{"formula": "Cu5Ge (P63/mmc, A3)", "source": "measured", "unit cell": "a = 2.61 Å, c = 4.23 Å"}
{"formula": "KBi2 (cubic)", "source": "measured", "unit cell": "a = 9.52 Å"}
{"formula": "NdMnB4 (298 K)", "source": "measured", "unit cell": "a = 6.03 Å, b = 11.63 Å, c = 3.52 Å"}
{"formula": "KO2 (β, cubic, high-temperature phase)", "source": "measured", "unit cell": "a = 6.09 Å"}